Experimental results

## IrF6
Lab-measured results
density: 4.8 g/cm³

## B2O3 (amorphous)
Lab-measured results
density: 1.8 g/cm³

## Ga3LaSnS7 (monoclinic, from X-ray cell)
Lab-measured results
density: 4.1 g/cm³

## La2O2SO4 (orthorhombic)
Lab-measured results
density: 5.6 g/cm³

## Ta2O5 (α)
Lab-measured results
density: 8.2 g/cm³

## Cu13Ge2Fe2S16 (germanite, cubic)
Lab-measured results
density: 4.5 g/cm³

## Pu (423 K)
Lab-measured results
density: 18 g/cm³

## Ga (orthorhombic, A11, 293 K)
Lab-measured results
density: 5.9 g/cm³

## Dy6NiSi2S14 (hexagonal, calculated from X-ray cell)
Lab-measured results
density: 5.4 g/cm³

## Pu (Im-3m, ε, bcc)
Lab-measured results
density: 17 g/cm³

## Fe2(SO4)3 (rhombohedral, 298 K)
Lab-measured results
density: 3.1 g/cm³

## Ca3Mn4(OH)6(H2O)3(PO4)4 (C2/c, robertsite)
Lab-measured results
density: 3.2 g/cm³